Researchers measured Fe2.38Cr0.62O4 (Fd-3m, spinel, tetrahedral Fe3+, for Fe, 298 K) and found that its hyperfine field is 477 kOe. When EuTe (151Eu, Eu2+, at liquid helium temperature, for Eu) is measured, the hyperfine field is 255 kOe.